{"formula": "CaMnO3 (perovskite, pseudocubic doubled cell, 90% of Mn is Mn4+)", "source": "measured", "unit cell": "a = 7.465 Å"}
{"formula": "TiCl3 (α, 298 K)", "source": "measured", "unit cell": "a = 6.157 Å"}
{"formula": "PrNi4B (P6/mmm, 298 K)", "source": "measured", "unit cell": "c = 6.972 Å"}
{"formula": "B (tetragonal III)", "source": "measured", "unit cell": "a = 10.12 Å, c = 14.14 Å"}